Reported measurements

| composition | bond length [Å], experimental |
|---|---|
| Hg0.85S0.15Ba2CuO4.3 (P4/mmm, powder, Hg-1201 type, nominal x=0.15, as prepared, extra interstitial oxygen not counted in formula, for Cu-O) | 1.9 |
| SiO2 (amorphous, for Si-O) | 1.6 |
| Al2SiO5 (sillimanite, mean over octahedral M1 site, for Al-O) | 1.9 |
| EuCo2Si2 (I4/mmm, ThCr2Si2 type, for Si-Si) | 2.5 |
| CaH2 (Pnma, α, orthorhombic, seven nearest H neighbours, for Ca-H) | 2.3 |
| UOs2 (Fd-3m, MgCu2 type (C15), for U-U, 297 K) | 3.3 |
| Pu2Co (P321, Fe2P type, Co-rich limit, for Pu-Co) | 2.7 |
| Mo2S3 (metal-metal chains in half-occupied metal layer, for Mo-Mo) | 2.9 |